According to lab measurements, CeO2 (approximate value) has a band gap of 3.0 eV.
According to lab measurements, CdIn2S4 (indirect, photovoltaic effect, 77 K) has a band gap of 2.2 eV.
According to lab measurements, CsBiGeS4 (monoclinic) has a band gap of 2.3 eV.
In the laboratory, CrSb2 (Pnnm, marcasite/loellingite type, thermal gap, from slope Eg/2kT, resistivity vs temperature, 200 to 260 K) shows a band gap of 0.1 eV.
According to lab measurements, AgBr (approximate) has a band gap of 2.8 eV.
According to lab measurements, TiO2 (film, polycrystalline, chemical bath deposited, 2.0 M precursors) has a band gap of 3.4 eV.
In the laboratory, Li1.58Ag0.42ZnSnS4 (orthorhombic) shows a band gap of 2.4 eV.
In the laboratory, SiC (P63mc, 4H) shows a band gap of 3.3 eV.